Experimental results

formula, source, Curie temperature [K]
Ho3Fe5O12, measured, 548
Sc0.756In0.244, measured, 6.3
"BaZn2Fe16O27 (ceramic, W-type hexagonal ferrite)", measured, 648
Gd2Fe17, measured, 466
Co (hcp at room temperature), measured, 1403
Fe0.025Pd0.975, measured, 90
Gd0.8Dy0.2Ni2, measured, 75
CrGeTe3 (exfoliated), measured, 61
"(In0.98Cr0.02)2O3 (film, dilute doped film, impurity phases not excluded)", measured, 900
"Pb0.2716Sn0.6984Mn0.03Te (p-type, value depends on hole concentration)", measured, 4.1
CrBr3, measured, 34
"La0.5Ca0.5MnO3 (polycrystal, orthorhombic, approximate, kink on warming; hysteretic first-order-type transition, reentrant spin-glass-like below about 40 K)", measured, 215
La0.7Ba0.3MnO3, measured, 319
Gd2Fe14B, measured, 669
"SmCoAsO (polycrystal, approximate; paramagnetic to ferromagnetic, becomes antiferromagnetic at lower temperature)", measured, 75
"Dy (P63/mmc, hcp)", measured, 85
Fe83B17 (amorphous), measured, 600
NiFe2O4 (ferrimagnetic), measured, 858
Lu2Co7, measured, 453
Ba0.5La0.5Fe11.5Co0.5O19, measured, 685
GdCl3, measured, 2.2
CuFe2O4 (quenched), measured, 718
SrRuO3 (orthorhombic perovskite), measured, 160
HoNi1.09Al0.91, measured, 27
"GdNi (Cmcm, polycrystal, CrB type)", measured, 64
CrVF5, measured, 40
"Rh2MnIn (B2, approximate, canted ferromagnet)", measured, 105
"MnFeP0.36Si0.64 (P-62m, hexagonal Fe2P type)", measured, 377
FeB (α), measured, 594
PuH2.45 (β), measured, 65
Sm0.6Sr0.4MnO3, measured, 115
"YCo10V2 (I4/mmm, ThMn12 type)", measured, 610